Laboratory data

Q: What density has been measured for BeO (film, anodic passive film on the metal)?
A: 3 g/cm³.

Task: give the experimental result for VBr2 (P-3m1, CdI2 type, 293 K).
Answer: density 4.52 g/cm³

Task: give the experimental result for CoCl2 (298 K).
Answer: density 3.4 g/cm³

Task: give the experimental result for Na2CaAl4Si6O20(H2O)7 (I-42d, gonnardite, calculated from X-ray cell).
Answer: density 2.33 g/cm³

Q: What density has been measured for Bi (R-3m, A7)?
A: 9.785 g/cm³.

Q: What density has been measured for Ca5(PO4)3OH (P63/m, hydroxyapatite, from X-ray cell)?
A: 3.153 g/cm³.

Task: give the experimental result for Mg2Si (cubic, approximate value, 293 K).
Answer: density 2 g/cm³

Q: What density has been measured for ThB6 (298 K)?
A: 6.99 g/cm³.

Q: What density has been measured for Ce2S3 (α)?
A: 4.99 g/cm³.

Task: give the experimental result for Al2O3 (γ).
Answer: density 3.423 g/cm³

Q: What density has been measured for NiO (slightly nickel-deficient)?
A: 6.67 g/cm³.

Task: give the experimental result for InCl (β (yellow, cubic)).
Answer: density 4.24 g/cm³